The conduction band of CuNbO3 (monoclinic) lies 2.0 eV above its valence band. ZrNb6 is metallic, so its band gap is 0 eV.